## K2S3
Experimental results
heat of fusion: 3.5 kcal/mol

## MgSO4
Experimental results
heat of fusion: 3.5 kcal/mol

## HBr (solid)
Experimental results
heat of fusion: 0.62 kcal/mol

## PbCl2
Experimental results
heat of fusion: 5.15 kcal/mol